Take the band gap of osmium tetraphosphide (OsP₄) to be about 0.4 eV.

Lutetium phosphate (LuPO₄) is an insulator with a band gap of 8.27 eV.